Values from experiment

## CuO (monoclinic, 298 K)
Measured results
standard entropy: 43 J/(mol K)

## Fe3O4 (α, 298 K)
Measured results
standard entropy: 146 J/(mol K)

## Dy (P63/mmc, A3 (hcp), 298 K)
Measured results
standard entropy: 75 J/(mol K)

## CaSO4 (298 K)
Measured results
standard entropy: 108 J/(mol K)

## PbO (red, 298 K)
Measured results
standard entropy: 66 J/(mol K)

## LiCl(H2O) (P42/nmc, tetragonal, 298.15 K)
Measured results
standard entropy: 104 J/(mol K)

## N2O5 (solid, 298 K)
Measured results
standard entropy: 178 J/(mol K)

## Ga2Te3 (cubic, 298 K)
Measured results
standard entropy: 213 J/(mol K)

## MnSO4 (orthorhombic, 298 K)
Measured results
standard entropy: 112 J/(mol K)

## K (298 K)
Measured results
standard entropy: 65 J/(mol K)

## GaSb (cubic, 298 K)
Measured results
standard entropy: 76 J/(mol K)

## Lu (298.15 K)
Measured results
standard entropy: 51 J/(mol K)

## TeBr4 (298.15 K)
Measured results
standard entropy: 244 J/(mol K)

## Cr2O3 (R-3c, trigonal, 298 K)
Measured results
standard entropy: 81 J/(mol K)

## CdF2 (298 K)
Measured results
standard entropy: 84 J/(mol K)

## WCl6 (298 K)
Measured results
standard entropy: 238 J/(mol K)

## Ca4Al2Cl2(OH)12(H2O)4 (298 K)
Measured results
standard entropy: 731 J/(mol K)

## CoCl2 (298 K)
Measured results
standard entropy: 106 J/(mol K)

## NbF5 (298 K)
Measured results
standard entropy: 160 J/(mol K)

## CoF3 (298.15 K)
Measured results
standard entropy: 95 J/(mol K)

## SrO (298 K)
Measured results
standard entropy: 56 J/(mol K)

## BaCl2(H2O)2 (298 K)
Measured results
standard entropy: 203 J/(mol K)

## RbClO4 (298 K)
Measured results
standard entropy: 161 J/(mol K)

## Ca(IO3)2 (monoclinic)
Measured results
standard entropy: 230 J/(mol K)

## RbI (cubic, 298 K)
Measured results
standard entropy: 119 J/(mol K)

## CoF2 (298.15 K)
Measured results
standard entropy: 82 J/(mol K)

## TlCl (298.15 K)
Measured results
standard entropy: 108 J/(mol K)

## CoCl2 (hexagonal, 298 K)
Measured results
standard entropy: 106 J/(mol K)

## InAs (298 K)
Measured results
standard entropy: 76 J/(mol K)

## Nb (Im-3m, A2 (bcc), 298 K)
Measured results
standard entropy: 37 J/(mol K)

## Fe (α, 298 K)
Measured results
standard entropy: 27 J/(mol K)

## SnS2 (298 K)
Measured results
standard entropy: 88 J/(mol K)